{"formula": "FeOOH (goethite, against alpha-Fe, for Fe, 295 K)", "source": "experimental", "isomer shift [mm/s]": 0.37}
{"formula": "Fe0.942C0.058 (martensite, vs alpha-Fe; Fe nearest neighbour to octahedral C, for Fe, 298 K)", "source": "experimental", "isomer shift [mm/s]": -0.08}
{"formula": "EuCu5 (relative to EuF3/SmF3, 151Eu 21.6 keV, for Eu, 8 K)", "source": "experimental", "isomer shift [mm/s]": -8.2}
{"formula": "SnI4 (relative to SnO2, for Sn)", "source": "experimental", "isomer shift [mm/s]": 1.6}
{"formula": "Fe2O3 (R-3c, hematite, relative to 57Co:Rh; hematite component in archaeological furnace lump, for Fe, 298 K)", "source": "experimental", "isomer shift [mm/s]": 0.26}
{"formula": "FeC0.0717 (Fm-3m, austenite, vs alpha-Fe at room temperature; Fe with no near C neighbours (ordered-model fit), for Fe)", "source": "experimental", "isomer shift [mm/s]": -0.1}
{"formula": "SrFe12O19 (powder, M-type hexagonal ferrite, 4f1 site, relative to 57Fe in Rh, for Fe, 298 K)", "source": "experimental", "isomer shift [mm/s]": 0.14}
{"formula": "YBa4Cu2.95Fe0.05O8.5 (1-4-3, vs bcc Fe at room temperature; doublet C; vacuum-annealed at 700 C, oxygen content nominal, for Fe, 298 K)", "source": "experimental", "isomer shift [mm/s]": 0.24}
{"formula": "Pt0.1Fe0.9 (195Pt 99 keV transition, relative to Pt metal, for Pt, 4.2 K)", "source": "experimental", "isomer shift [mm/s]": -1.5}
{"formula": "Fe3O4 (relative to metallic iron; sextet with 45.5 T field, for Fe)", "source": "experimental", "isomer shift [mm/s]": 0.63}
{"formula": "AuBr3 (relative to Au/Pt source at 4.2 K, for Au, 4.2 K)", "source": "experimental", "isomer shift [mm/s]": 0.79}
{"formula": "CaSnO3 (119Sn, against BaSnO3 at 77 K, for Sn)", "source": "experimental", "isomer shift [mm/s]": 0}